Laboratory data

Measurements on ZnO (P63mc, wurtzite, E1(LO), bulk) yield a highest zone-centre phonon of 583 cm⁻¹.